Measurements on SnO2 (P42/mnm, at 578 nm, cassiterite, in the basal plane, 808 K) yield a refractive index of 2.0409. By experiment, one obtains for Na2Al2Si3O10(H2O)2 (at 589 nm, natrolite, single value for anisotropic crystal) a refractive index of 1.48. Measurements on MgSO4(KCl)(H2O)3 (at 589 nm, kainite, single value) yield a refractive index of 1.51. Measurements on MgO (polycrystal, at 6000 nm) yield a refractive index of 1.5961.